Laboratory data

CaTiO3 (perovskite, 298 K) | experimental | density 4.04 g/cm³
Pb8O2Zn(OH)6(SO4)4(H2O)6 (sulfatoredmondite, monoclinic, calculated from X-ray cell) | experimental | density 5.173 g/cm³
AsI3 (R-3, rhombohedral) | experimental | density 4.63 g/cm³
CaF2 (Fm-3m, fluorite, X-ray density, 293 K) | experimental | density 3.181 g/cm³